Q: What heat of adsorption has been measured for Pd (step sites, (100) vicinal 2.5 deg, <100> steps, zero coverage limit, for Xe)?
A: 41.8 kJ/mol.